According to lab measurements, In0.1Ga0.9N (film, 6e+17 carriers per cm³, n-type, Ir/Au bilayer contact, as-deposited, with Ir) has a Schottky barrier for electrons of 0.7 eV.